## Be2SiO4 (R-3, phenakite, along c, 298 to 963 K)
Lab-measured results
linear thermal expansion coefficient: 6.4 10⁻⁶/K

## Sb (approximate value, 298 K)
Lab-measured results
linear thermal expansion coefficient: 11 10⁻⁶/K

## Al (98.8-99.6% Al, smoothed data, 273 to 573 K)
Lab-measured results
linear thermal expansion coefficient: 25.6 10⁻⁶/K

## Al2O3 (ceramic, α, 298 to 1273 K)
Lab-measured results
linear thermal expansion coefficient: 8.3 10⁻⁶/K

## Al2O3 (trigonal, in the basal plane, 298 K)
Lab-measured results
linear thermal expansion coefficient: 5.4 10⁻⁶/K

## Si (cubic, 293 to 1073 K)
Lab-measured results
linear thermal expansion coefficient: 3.57 10⁻⁶/K

## BeO (ceramic, ceramic of density 2.80 g/cm3, 298 to 973 K)
Lab-measured results
linear thermal expansion coefficient: 8.4 10⁻⁶/K

## La0.5Sr0.5FeO3 (oxygen content 3-delta, 293 to 673 K)
Lab-measured results
linear thermal expansion coefficient: 16.9 10⁻⁶/K

## ZnS (cubic, 273 K)
Lab-measured results
linear thermal expansion coefficient: 6.14 10⁻⁶/K

## Bi2V0.95Ti0.05O5.5 (oxygen-deficient (5.5-δ), 873 to 1073 K)
Lab-measured results
linear thermal expansion coefficient: 9.73 10⁻⁶/K

## Ce2O3 (298 to 1273 K)
Lab-measured results
linear thermal expansion coefficient: 8.6 10⁻⁶/K

## Sc (P63/mmc, hcp, in the basal plane)
Lab-measured results
linear thermal expansion coefficient: 9.3 10⁻⁶/K

## Al2O3 (α, lightly Cr-doped (ruby), along c, 293 to 373 K)
Lab-measured results
linear thermal expansion coefficient: 6.8 10⁻⁶/K

## YB4 (293 to 1273 K)
Lab-measured results
linear thermal expansion coefficient: 7.68 10⁻⁶/K

## Y3Al5O12 (Ia-3d, garnet, 300 K)
Lab-measured results
linear thermal expansion coefficient: 6.1 10⁻⁶/K

## Hg (solid, solid mercury, along a)
Lab-measured results
linear thermal expansion coefficient: 37.5 10⁻⁶/K